Measurements on Pd3H4 (cP*, high-temperature (> 923 K)) yield a unit cell of a = 2.995 Å.
Measurements on PrCd (Pm-3m, B2) yield a unit cell of a = 3.827 Å.